Values from experiment

Q: What diffusion prefactor D0 has been measured for Cu (for O)?
A: 0.017 cm²/s.

Q: What diffusion prefactor D0 has been measured for Th (for O)?
A: 130 cm²/s.

Task: give the experimental result for Nb (for N, 623 to 1873 K).
Answer: diffusion prefactor D0 0.063 cm²/s

Q: What diffusion prefactor D0 has been measured for Cr (Im-3m, bcc, for C)?
A: 0.0087 cm²/s.

Task: give the experimental result for Fe (γ (fcc), for C).
Answer: diffusion prefactor D0 0.07 cm²/s

Task: give the experimental result for Ni45.8Fe5Al49.2 (Pm-3m, B2, for Ni).
Answer: diffusion prefactor D0 0.118 cm²/s

Q: What diffusion prefactor D0 has been measured for ZrO2 (monoclinic, self-diffusion, pO2 1 atm, for O, 873 to 1273 K)?
A: 0.0234 cm²/s.

Task: give the experimental result for Fe (Im-3m, polycrystal, α, for Cu, 923 to 1023 K).
Answer: diffusion prefactor D0 0.47 cm²/s

Q: What diffusion prefactor D0 has been measured for Pb (for Na, 522 to 586 K)?
A: 6.3 cm²/s.

Task: give the experimental result for HgSe (for Hg).
Answer: diffusion prefactor D0 5.6e-09 cm²/s

Q: What diffusion prefactor D0 has been measured for Be (for Cu, along a, 973 to 1273 K)?
A: 0.35 cm²/s.

Task: give the experimental result for GaAs (for S).
Answer: diffusion prefactor D0 0.00012 cm²/s

Q: What diffusion prefactor D0 has been measured for NiSb (polycrystal, γ, for Sb, 1150 to 1373 K)?
A: 1.84 cm²/s.

Q: What diffusion prefactor D0 has been measured for Au (for Au)?
A: 0.03 cm²/s.

Task: give the experimental result for Th (α, for Th, 1400 to 1700 K).
Answer: diffusion prefactor D0 700 cm²/s

Q: What diffusion prefactor D0 has been measured for Ni0.568Co0.432 (for Ni, 1436 to 1683 K)?
A: 0.69 cm²/s.

Task: give the experimental result for Ta (about 0.1 wt% C, for C, 873 to 2873 K).
Answer: diffusion prefactor D0 0.00278 cm²/s

Q: What diffusion prefactor D0 has been measured for Si (dilute, for Fe)?
A: 0.00063 cm²/s.

Q: What diffusion prefactor D0 has been measured for Cu (for Cu, 1163 to 1334 K)?
A: 0.78 cm²/s.

Q: What diffusion prefactor D0 has been measured for Nb (low-energy term of two-exponential fit, for Nb, 1353 to 2693 K)?
A: 0.008 cm²/s.

Task: give the experimental result for Ni (interdiffusion, 0 to 0.93 at% Mo, for Mo, 1423 to 1673 K).
Answer: diffusion prefactor D0 3 cm²/s

Q: What diffusion prefactor D0 has been measured for Ti (polycrystal, β, second of two Arrhenius terms, for Sn, 1223 to 1873 K)?
A: 10 cm²/s.

Task: give the experimental result for Be (polycrystal, tritium tracer, arc-cast, for H, 473 to 1223 K).
Answer: diffusion prefactor D0 3e-07 cm²/s

Task: give the experimental result for GaAs (for Li, 700 to 1250 K).
Answer: diffusion prefactor D0 0.53 cm²/s